The band gap is 0 eV for Mo3Tc and 0 eV for NbMo6S8.